RhSe₃
Gap: 0.7 eV

NpRh₃
Gap: 0 eV